K2CaNi(NO2)6 (cubic) by measurement -> unit cell a = 10.31 Å
ZnSe2O5 (orthorhombic) by measurement -> unit cell a = 6.797 Å, b = 10.412 Å, c = 6.068 Å
GeAsSe (orthorhombic) by measurement -> unit cell a = 5.07 Å
TlBa2CuO5 (1201) by measurement -> unit cell c = 9.5 Å
K0.6CrSe2 by measurement -> unit cell a = 3.6 Å
K4Be3O5 by measurement -> unit cell a = 10.381 Å, b = 7.228 Å, c = 10.788 Å
Mo2B (I4/mcm, CuAl2 type) by measurement -> unit cell a = 5.543 Å, c = 4.735 Å
H6Mg8Si12O30(OH)10 (sepiolite, Pnna setting) by measurement -> unit cell a = 5.28 Å, b = 13.4 Å, c = 26.8 Å
PbTiO3 (tetragonal) by measurement -> unit cell a = 3.902 Å, c = 4.147 Å
PuF3 (P-3c1, LaF3 type) by measurement -> unit cell a = 7.093 Å, c = 7.254 Å
Ca5(SiO4)2F2 by measurement -> unit cell b = 5.05 Å, c = 8.78 Å
Al4(PO4)3(OH)3 (trolleite, monoclinic) by measurement -> unit cell c = 7.162 Å
Co4GaGe3 (P213, FeSi type (B20)) by measurement -> unit cell a = 4.64 Å
Co2TiSn (298 K) by measurement -> unit cell a = 6.073 Å
BaMnSnS4 (orthorhombic) by measurement -> unit cell a = 21.547 Å
UBi by measurement -> unit cell a = 6.364 Å
SnBi4Se7 (trigonal) by measurement -> unit cell c = 38.934 Å
Pb24Ag0.2Sn8.8Sb7.8Fe3.74S55.6 (potosiite, Q component of misfit layer structure) by measurement -> unit cell b = 5.84 Å
GaNCr3 (Pm-3m, cubic antiperovskite) by measurement -> unit cell a = 3.879 Å
SrMoO3 (Pm-3m, cubic perovskite) by measurement -> unit cell a = 3.976 Å
AgInGeSe4 (orthorhombic) by measurement -> unit cell b = 8.639 Å
NbSe3 (monoclinic, high-pressure form, prepared at 2 GPa and 700 C) by measurement -> unit cell a = 10.02 Å, b = 3.47 Å, c = 15.63 Å
Ce (γ (fcc)) by measurement -> unit cell a = 5.15 Å
BaSO4 (barite) by measurement -> unit cell a = 8.85 Å, b = 5.43 Å, c = 7.13 Å
AlSb (F-43m, zincblende (B3)) by measurement -> unit cell a = 6.12 Å
ZnO (JCPDS card reference) by measurement -> unit cell a = 3.25 Å, c = 5.207 Å
Cs2Te(S2O3)2(H2O)1.5 (orthorhombic) by measurement -> unit cell a = 21.76 Å, b = 9.55 Å, c = 12.91 Å
AsRh (B31) by measurement -> unit cell a = 5.65 Å, b = 3.58 Å, c = 6 Å
PbNb2O6 (orthorhombic, related to tetragonal tungsten bronze) by measurement -> unit cell a = 17.51 Å, b = 17.81 Å
HBO2 (orthorhombic α) by measurement -> unit cell a = 8.015 Å, b = 9.679 Å, c = 6.244 Å
Fe3C (cohenite (cementite)) by measurement -> unit cell a = 4.518 Å, b = 5.069 Å, c = 6.736 Å
YBa2Cu3O7 (film, top layer, PLD on SrTiO3 at 872 C, cation disorder) by measurement -> unit cell c = 11.721 Å